{"formula": "Mg (P63/mmc, hcp, torsion modulus, maximum over directions, along 45 deg from c)", "source": "experimental", "shear modulus [GPa]": 17.93}
{"formula": "Al2O3 (R-3c, α-Al2O3, adiabatic, Hill average of single-crystal constants, 300 K)", "source": "experimental", "shear modulus [GPa]": 160.07}
{"formula": "Li2Si2O5 (amorphous)", "source": "experimental", "shear modulus [GPa]": 30}
{"formula": "Zr(Al0.04Fe0.96)2", "source": "experimental", "shear modulus [GPa]": 75.8}
{"formula": "Si (derived from measured elastic constants, along [100])", "source": "experimental", "shear modulus [GPa]": 79}
{"formula": "ZnO (zincite, constant electric field, 298 K)", "source": "experimental", "shear modulus [GPa]": 46.3}
{"formula": "KCoF3 (Pm-3m, perovskite, Hill average of measured single-crystal constants, 298 K)", "source": "experimental", "shear modulus [GPa]": 36.84}
{"formula": "Ba8Al15Si31 (sample B, density 3.296 g/cm3, 298 K)", "source": "experimental", "shear modulus [GPa]": 42.23}
{"formula": "MgAl7O11.5 (Fd-3m, spinel, 298 K)", "source": "experimental", "shear modulus [GPa]": 114.8}
{"formula": "Tl (0 K)", "source": "experimental", "shear modulus [GPa]": 3.63}
{"formula": "Al (isotropic, typical value, 298 K)", "source": "experimental", "shear modulus [GPa]": 26.2}
{"formula": "KPb2Cl5 (P21/c, G55, approximate)", "source": "experimental", "shear modulus [GPa]": 11.1}
{"formula": "SrCl2 (Fm-3m, fluorite, Hill average of single-crystal constants, 298 K)", "source": "experimental", "shear modulus [GPa]": 14.41}
{"formula": "Li", "source": "experimental", "shear modulus [GPa]": 4.24}
{"formula": "Co (P63/mmc, hcp)", "source": "experimental", "shear modulus [GPa]": 76.4}
{"formula": "Ge", "source": "experimental", "shear modulus [GPa]": 54.6}